Task: give the experimental result for VC.
Answer: thermal conductivity 38.9 W/(m K)

Q: What thermal conductivity has been measured for C (graphite, HOPG, heat-treated above 3000 C, approximate value, in the basal plane, 298 K)?
A: 2000 W/(m K).

Q: What thermal conductivity has been measured for W (3000 K)?
A: 97 W/(m K).

Task: give the experimental result for Bi2S3 (polycrystal, 3.5e+19 carriers per cm³, n-type, doped with 1.0 mol% PbBr2, 298 K).
Answer: thermal conductivity 0.874 W/(m K)

Q: What thermal conductivity has been measured for ZrC (Fm-3m, rock salt)?
A: 20.61 W/(m K).

Q: What thermal conductivity has been measured for SiO2 (amorphous, film, thermal oxide, 500 nm thick, 300 K)?
A: 1.32 W/(m K).

Q: What thermal conductivity has been measured for Bi2Te3 (film, in film plane, total, 1000 nm thick MBE film, 298 K)?
A: 1.87 W/(m K).

Q: What thermal conductivity has been measured for Ag (99.98% pure, 273 K)?
A: 418 W/(m K).

Task: give the experimental result for Ti (973 K).
Answer: thermal conductivity 21 W/(m K)

Q: What thermal conductivity has been measured for Re (hcp, along c, 1600 K)?
A: 66.1 W/(m K).

Task: give the experimental result for SnSe (hole-doped with Na, total, approximate, along b, 773 K).
Answer: thermal conductivity 0.55 W/(m K)

Task: give the experimental result for Ni (173 K).
Answer: thermal conductivity 104 W/(m K)

Task: give the experimental result for Al2O3 (sapphire, along c).
Answer: thermal conductivity 32.5 W/(m K)

Q: What thermal conductivity has been measured for TaN (hexagonal)?
A: 7.8 W/(m K).

Task: give the experimental result for Y3Sc2Ga3O12 (Ia-3d, garnet).
Answer: thermal conductivity 6 W/(m K)

Task: give the experimental result for Y (along c, 80 K).
Answer: thermal conductivity 24 W/(m K)

Task: give the experimental result for NH4Cl (polycrystal, solid, pressed compact, 273 K).
Answer: thermal conductivity 2.44 W/(m K)

Task: give the experimental result for Cu0.9Zn0.1 (total conductivity, 90 K).
Answer: thermal conductivity 110 W/(m K)

Q: What thermal conductivity has been measured for Tc (373 K)?
A: 50 W/(m K).

Task: give the experimental result for Au (fcc, 293 K).
Answer: thermal conductivity 310 W/(m K)

Q: What thermal conductivity has been measured for Si3N4 (ceramic, commercial roll ceramic, HC Starck N3214, 298 K)?
A: 25 W/(m K).

Task: give the experimental result for Au0.504Ag0.496 (273 K).
Answer: thermal conductivity 61 W/(m K)

Task: give the experimental result for ThO2 (ceramic, hot pressed, bulk density 9.58 g/cm3, 366 K).
Answer: thermal conductivity 12.1 W/(m K)

Task: give the experimental result for Na (200 K).
Answer: thermal conductivity 138 W/(m K)

Q: What thermal conductivity has been measured for Ir (bulk, 311 K)?
A: 147 W/(m K).

Task: give the experimental result for In (solid at the melting point, 430 K).
Answer: thermal conductivity 76 W/(m K)

Task: give the experimental result for Sc2O3 (undoped).
Answer: thermal conductivity 15.5 W/(m K)

Task: give the experimental result for Al23O27N5 (ceramic, AlON, 300 K).
Answer: thermal conductivity 9.26 W/(m K)

Q: What thermal conductivity has been measured for C (polycrystal, graphite, pyrolytic graphite, highly oriented, processed below 2500 C, in the basal plane, 2478 K)?
A: 87.9 W/(m K).

Task: give the experimental result for Al (solid).
Answer: thermal conductivity 238 W/(m K)

Task: give the experimental result for Mo (Im-3m, bcc).
Answer: thermal conductivity 139 W/(m K)

Q: What thermal conductivity has been measured for Al (engineering material, 293 K)?
A: 221 W/(m K).